- KBH4: density (experimental) 1.17 g/cm³
- KAlSi2O6 (leucite, mineral specific gravity): density (experimental) 2.47 g/cm³